## Rb2TeCl6 (relative to 125I(Cu) source, for Te, 78 to 80 K)
Measured results
isomer shift: 1.9 mm/s

## Fe6(OH)12CO3(H2O)3 (carbonate green rust, Fe(II) doublet D2, relative to alpha-Fe at room temperature, for Fe, 298 K)
Measured results
isomer shift: 0.9 mm/s

## Eu2(SO4)3(H2O)8 (powder, vs EuF3, for Eu, 298 K)
Measured results
isomer shift: 0.22 mm/s

## Fe0.26TaS2 (relative to Fe metal, for Fe, 300 K)
Measured results
isomer shift: 0.82 mm/s

## FeAs2 (loellingite, relative to stainless steel, for Fe, 293 K)
Measured results
isomer shift: 0.39 mm/s

## Fe2O3 (maghemite (γ), relative to iron metal, for Fe, 297 K)
Measured results
isomer shift: 0.32 mm/s

## SnICl (against alpha-Sn, for Sn, 80 K)
Measured results
isomer shift: 1.7 mm/s

## YbAl3 (against TmAl2, 170Yb, for Yb, 4.2 K)
Measured results
isomer shift: 0.034 mm/s